Laboratory data

formula & method & static permittivity \\
\hline
BaTiO3 (constant stress (free), along c) & experiment & 168 \\
PbI2 (in the basal plane) & experiment & 26.4 \\
Ba2Sr3Ta4O15 (ceramic, at microwave frequencies) & experiment & 35.2 \\
CaTiO3 (298 K) & experiment & 168 \\
Ca3CuNb2O9 (ceramic, microwave frequency) & experiment & 27 \\
CaFe0.5Ta0.5O3 (ceramic, microwave frequency) & experiment & 32 \\
S (orthorhombic, static, along b) & experiment & 3.97 \\
Cr2O3 (at microwave frequency) & experiment & 10.3 \\
BaTiO3 (ceramic, perovskite, at 2200 Hz, 298 K) & experiment & 1700 \\
Li2Ti0.76(Mg0.3333Nb0.6667)0.24O3 (ceramic, at microwave frequency) & experiment & 21 \\
CdS (at 10 kHz, along c, 298 K) & experiment & 9.43 \\
CdS (P63mc, wurtzite, in the basal plane) & experiment & 9.4 \\
MnO (100 Hz to 10 MHz, 300 K) & experiment & 18.1 \\
SiC (P63mc, 6H, from infrared, along c, 298 K) & experiment & 10.03 \\
AlN (P63mc, ceramic, wurtzite) & experiment & 8 \\
ZnO (unclamped, in the basal plane, 298 K) & experiment & 9.26 \\
BN (ceramic, hot-pressed, at 10 GHz, 473 K) & experiment & 4.15 \\
La2O3 (film, reactively sputtered) & experiment & 30 \\
Sr3CoTa2O9 (ceramic, at microwave frequency) & experiment & 23 \\
BaHf0.5Ti0.5O3 (Pm-3m, film, cubic perovskite, approximate, annealed at 700 C) & experiment & 90 \\
RbH2AsO4 (neither constant stress nor constant strain, along a) & experiment & 54.5 \\
(Mg0.95Co0.05)2TiO4 (Fd-3m, ceramic, spinel, microwave frequency) & experiment & 15.7 \\
Ba3ZnTa2O9 (ceramic, 2:1 ordered perovskite, microwave frequency (GHz)) & experiment & 29 \\
Pb0.965Sr0.035(Sc0.04Mg0.0533Ni0.0867Nb0.32Zr0.135Ti0.365)O3 (perovskite, 33 component, constant stress, morphotropic phase boundary composition) & experiment & 7200 \\